Experimental results

| formula | density [g/cm³], measured |
|---|---|
| CeC2 | 5.56 |
| Er2(SO4)3(H2O)8 (monoclinic, 298 K) | 3.2 |
| LiI (cubic, 298 K) | 4.061 |
| TmFeO3 (Pnma, orthorhombic perovskite) | 8.15 |